Experimental results

LiNbO3 (approximate, 298 K) by measurement -> spontaneous polarisation 70 μC/cm²
KH2PO4 by measurement -> spontaneous polarisation 4.8 μC/cm²
Ba0.25Sr0.75Nb2O6 (P4bm) by measurement -> spontaneous polarisation 31 μC/cm²
KH2AsO4 (far below Curie point, along c) by measurement -> spontaneous polarisation 5 μC/cm²
(NH4)2BeF4 (163 K) by measurement -> spontaneous polarisation 0.2 μC/cm²
Sr0.5Ba0.5MnO3 (ceramic) by measurement -> spontaneous polarisation 4.5 μC/cm²
BiFeO3 by measurement -> spontaneous polarisation 90 μC/cm²
BiFeO3 (film, saturation polarisation, epitaxial (111) film on mica, along [111]) by measurement -> spontaneous polarisation 100 μC/cm²